[measured] MnO(OH) (P21/c, at 589 nm, manganite, γ, maximum over polarisation): reflectance = 21 %
[measured] PbO (α (lithargite), in air, visible light, rounded): reflectance = 20 %
[measured] Cu2S (chalcocite, approximate, visible light): reflectance = 32 %
[measured] Al (at 1200 nm): reflectance = 91 %
[measured] Cu3Se2 (P-421m, at 400 nm, umangite, R2 of bireflectance pair): reflectance = 24.4 %
[measured] Al (film, at 546 nm, 500 A opaque film on glass): reflectance = 91 %
[measured] Nb (at 1181 nm): reflectance = 85.7 %
[measured] TlAg2Au3Sb10S10 (at 580 nm, criddleite, R2, higher reflectance of anisotropic section): reflectance = 37.6 %
[measured] V (at 400 nm, vacuum arc-melted, polished, rms roughness 0.17 um, 298 K): reflectance = 57.1 %
[measured] AgTe (at 586 nm, empressite, natural mineral, mean over grains and orientations): reflectance = 47 %
[measured] Rh (at 1000 nm): reflectance = 84 %
[measured] Cu2S (at 700 nm, chalcocite): reflectance = 27 %